{"formula": "Si (Fd-3m, diamond, 293 K)", "source": "measured", "thermal conductivity [W/(m K)]": 153}
{"formula": "Si3N4 (ceramic, engineering bearing ceramic)", "source": "measured", "thermal conductivity [W/(m K)]": 17}